formula, source, Schottky barrier for holes [eV]
CdTe (with Au), measured, 0.86